K3Cu(CN)4 (at 589 nm, 298 K) was studied experimentally, and its refractive index equals 1.5.
CaCO3 (R-3c, at 760.8 nm, calcite (iceland spar), in the basal plane, 293 K) was studied experimentally, and its refractive index equals 1.6.
GeO2 (hexagonal, quartz type, along c) was studied experimentally, and its refractive index equals 1.7.
As measured, PbSO4 (at 589 nm, greatest principal value, 298 K) is found to have a refractive index of 1.9.
As measured, YAlO3 (at 633 nm, least principal value) is found to have a refractive index of 1.9.
K3MoOS3Cl (at 1320 nm, orthorhombic, middle principal value) was studied experimentally, and its refractive index equals 1.8.
K2CuCl4(H2O)2 (at 589 nm, mitscherlichite) was studied experimentally, and its refractive index equals 1.6.
As measured, Al23O27N5 (ceramic, at 700 nm, AlON) is found to have a refractive index of 1.8.